Researchers measured GaN (F-43m, film, zincblende, photoreflectance, 10 K) and found that its band gap is 3.3 eV. When InSb (approximate value, 77 K) is measured, the band gap is 0.2 eV. When CuGaS2 (I-42d, chalcopyrite, 300 K) is measured, the band gap is 2.43 eV. When SnS (orthorhombic, indirect, bulk) is measured, the band gap is 1.09 eV. When GaSb (optical, 77 K) is measured, the band gap is 0.8 eV. When Nd2Te3 is measured, the band gap is 0.8 eV. Researchers measured Y2O3 and found that its band gap is 5.5 eV. When Si0.74Ge0.26 (film, strained epitaxial layer on Si, photoluminescence, 298 K) is measured, the band gap is 0.98 eV. Researchers measured In0.07Ga0.93As and found that its band gap is 1.35 eV. When TaS3 (monoclinic, Peierls (CDW) gap 2Δ, below the Peierls transition, resistivity) is measured, the band gap is 0.16 eV. Researchers measured ZnS (F-43m, zinc blende) and found that its band gap is 3.85 eV. When Bi4NbO8Cl (Sillén–Aurivillius perovskite, n = 1) is measured, the band gap is 2.4 eV. Researchers measured LaTiO3 (Mott insulating phase, approximate) and found that its band gap is 0.2 eV. Researchers measured CdSm2S4 (I-43d, Th3P4 type) and found that its band gap is 1.48 eV. When GaAs (direct, optical transmission, 973 K) is measured, the band gap is 1.09 eV. When SiO2 (amorphous, approximate, value uncertain) is measured, the band gap is 9.0 eV.